As measured, O (solid, 0 K) is found to have a cohesive energy of 2.6 eV per atom.